Ge0.9Mn0.1Te (for Mn) | measured | effective paramagnetic moment 5.2 μB
La1.6Gd0.2Sr0.2CuO4 (nominal oxygen content, slightly oxygen deficient; fitted above Tc up to room temperature, for Gd) | measured | effective paramagnetic moment 8 μB
TbAl1.79Ni0.21 (for Tb) | measured | effective paramagnetic moment 9.71 μB
KCr(SO4)2(H2O)12 (for Cr, 300 K) | measured | effective paramagnetic moment 3.8 μB
Ce0.6Nd0.4Al2 (average over both rare earths) | measured | effective paramagnetic moment 2.97 μB
Fe0.059Co0.941As3 (skutterudite, per Fe atom, core diamagnetism of CoAs3 subtracted, for Fe) | measured | effective paramagnetic moment 2.06 μB
Fe(H2O)6(ClO4)2 (for Fe) | measured | effective paramagnetic moment 5.11 μB
SmAu2Si2 (for Sm) | measured | effective paramagnetic moment 0.63 μB
NdSe (Fm-3m, cubic, for Nd) | measured | effective paramagnetic moment 3.5 μB
Tb3Al2 (for Tb) | measured | effective paramagnetic moment 9.6 μB
Pr2(SO4)3(H2O)8 (fit above 140 K, for Pr) | measured | effective paramagnetic moment 3.61 μB
CrCl3 (from single-temperature susceptibility, Curie law without Weiss correction, for Cr, 298 K) | measured | effective paramagnetic moment 3.89 μB
CeAl3 (approximate, fit above 35 K, for Ce) | measured | effective paramagnetic moment 2.6 μB
Cs2NaErCl6 (for Er, 2.5 to 75 K) | measured | effective paramagnetic moment 8.95 μB
La(Ni0.95Al0.05)13 (for Ni) | measured | effective paramagnetic moment 1.43 μB
Pr0.2Dy0.8Al2 (average over both rare-earth atoms) | measured | effective paramagnetic moment 9.52 μB
Ba2PrSbO6 (polycrystal, cubic double perovskite, citrate pyrolysis sample, for Pr) | measured | effective paramagnetic moment 3 μB
Cu(NO3)2 (as-prepared deep blue-green form, for Cu, 298 K) | measured | effective paramagnetic moment 1.78 μB
Fe(N2H4)2Cl2 (for Fe) | measured | effective paramagnetic moment 4.87 μB
Fe0.67Co0.33Si | measured | effective paramagnetic moment 1.39 μB
Cs3Mo2Cl9 (reduced by Mo-Mo bonding, value at 298 K, for Mo, 298 K) | measured | effective paramagnetic moment 0.6 μB
Ce0.8Nd0.2Al2 (average over both rare-earth atoms) | measured | effective paramagnetic moment 2.74 μB
Ce (polycrystal, Curie-Weiss fit above 100 K, cooling curves, mixed gamma-fcc and dhcp phases, for Ce) | measured | effective paramagnetic moment 2.51 μB
Pr2(SO4)3(H2O)8 (from room-temperature susceptibility, Curie law without Weiss constant, for Pr, 298 K) | measured | effective paramagnetic moment 3.6 μB